Values from experiment

formula, source, cohesive energy [kJ/mol]
"Na (atomisation enthalpy at 298.15 K, 298 K)", measured, 107
"Ni (sublimation enthalpy, standard state)", measured, 431
"Pd (fcc, atomisation enthalpy at 298 K, 298 K)", measured, 393
Cd (standard enthalpy of atomisation), measured, 112
HgS, measured, 391
"Th (Fm-3m, fcc (α-Th), enthalpy of sublimation)", measured, 576
"Ag (Fm-3m, fcc)", measured, 286
Mn (standard enthalpy of formation of gaseous atoms), measured, 279
"As (sublimation enthalpy to atoms at 298 K, 298 K)", measured, 302
"Ag (Fm-3m, fcc, heat of sublimation)", measured, 285
"Si (diamond, atomization enthalpy at 298 K, 298 K)", measured, 440
Ir (enthalpy of formation of monatomic gas), measured, 669